Experimental results

Task: give the experimental result for AuAl (distorted MnP type, monoclinic).
Answer: unit cell a = 6.42 Å, b = 3.33 Å, c = 6.34 Å

Task: give the experimental result for CrBe12 (I4/mmm, ThMn12 type).
Answer: unit cell a = 7.234 Å, c = 4.176 Å

Q: What unit cell has been measured for YBa2(Cu0.985Fe0.015)3O7 (orthorhombic, oxygen content 7-delta)?
A: a = 3.822 Å, b = 3.887 Å, c = 11.682 Å.

Task: give the experimental result for Sr5Bi3 (P63/mcm, Mn5Si3 type).
Answer: unit cell a = 9.63 Å, c = 7.67 Å

Q: What unit cell has been measured for (UO2)Cs2P2O7?
A: a = 12.67 Å, b = 12.807 Å, c = 6.152 Å.

Task: give the experimental result for ZrS2 (P-3m1, CdI2 type).
Answer: unit cell a = 3.67 Å, c = 5.84 Å

Q: What unit cell has been measured for NaLaSe2 (R-3m, NaFeO2 type)?
A: a = 4.348 Å, c = 20.79 Å.

Task: give the experimental result for KCa2Nb3O10 (Dion-Jacobson).
Answer: unit cell a = 3.88 Å, b = 29.508 Å, c = 7.714 Å

Q: What unit cell has been measured for HfB2 (P6/mmm, C32, Hf-rich)?
A: a = 3.142 Å, c = 3.474 Å.

Task: give the experimental result for Na3VO4 (cubic).
Answer: unit cell a = 7.6 Å

Task: give the experimental result for Ca (Fm-3m, fcc, 298 K).
Answer: unit cell a = 5.59 Å

Q: What unit cell has been measured for K2Te (Fm-3m, antifluorite)?
A: a = 8.168 Å.

Task: give the experimental result for Sm2Pd3Ge5 (powder, U2Co3Si5 type).
Answer: unit cell a = 10.116 Å, b = 11.998 Å, c = 6.091 Å

Task: give the experimental result for Ca2SiO4 (β (monoclinic), stabilised with 0.5% B2O3).
Answer: unit cell a = 5.513 Å, b = 6.76 Å, c = 9.326 Å

Q: What unit cell has been measured for NpSb?
A: a = 6.254 Å.

Task: give the experimental result for Ba8Sb6S17.
Answer: unit cell a = 11.41 Å, b = 13.73 Å, c = 22.53 Å

Q: What unit cell has been measured for ThPb (I41/amd, powder, tetragonal, related to α-ThSi2, pseudocell; true cell has doubled c)?
A: a = 4.545 Å, c = 5.644 Å.

Q: What unit cell has been measured for ZrO2 (Fm-3m, cubic fluorite)?
A: a = 5.117 Å.

Q: What unit cell has been measured for Ga4Pb4GeS12 (tetragonal)?
A: a = 12.673 Å, c = 6.128 Å.

Q: What unit cell has been measured for Cd3P2 (tetragonal)?
A: a = 8.764 Å.

Q: What unit cell has been measured for DyFe10Si2 (I4/mmm, ThMn12 type)?
A: a = 8.404 Å, c = 4.748 Å.

Task: give the experimental result for CuSO4(H2O)5 (triclinic cell).
Answer: unit cell a = 6.141 Å, b = 10.736 Å, c = 5.986 Å

Task: give the experimental result for NaSbF4(OH)2 (S1_12).
Answer: unit cell a = 5.24 Å, c = 10 Å

Task: give the experimental result for CeO1.710 (rhombohedral, fluorite-related, equivalent hexagonal subcell of fluorite-related structure, 298 K).
Answer: unit cell a = 3.921 Å, c = 9.637 Å